Values from experiment

Task: give the experimental result for V (for Fe, 1823 to 2088 K).
Answer: activation energy of diffusion 356.6 kJ/mol

Task: give the experimental result for Ni (Fm-3m, fcc, for Ni, 1173 to 1473 K).
Answer: activation energy of diffusion 293 kJ/mol